Values from experiment

| compound | zone-centre LO phonon [cm⁻¹], measured |
|---|---|
| GaAs (F-43m, zincblende, zero-pressure value of fit to pressure data) | 291.6 |
| CdS (E1, ordinary ray, in the basal plane) | 304 |
| GaN (P63mc, film, wurtzite, E1, Mg-doped, on sapphire) | 744 |
| ZnO (P63mc, film, wurtzite, E1, broad peak, film doped with under 1% Cu) | 580 |
| ZnO (P63mc, wurtzite) | 590 |
| BeO (P63mc, wurtzite (bromellite), A1) | 1095 |
| ZnO (P63mc, wurtzite, A1) | 572 |
| RbCl (Fm-3m, NaCl structure, 80 K) | 173 |
| AlN (P63mc, wurtzite, E1) | 922 |
| ZnS0.330Se0.670 (lower of two LO modes) | 242 |
| C (Fd-3m, diamond, degenerate with TO) | 1331 |
| GaSb | 238 |
| Sn (semiconducting form, 298 K) | 200 |
| BN (F-43m, cubic, zero-pressure intercept of linear pressure fit) | 1305 |
| CdS (P63mc, wurtzite, A1) | 305 |
| ZnS (P63mc, wurtzite, E1) | 351 |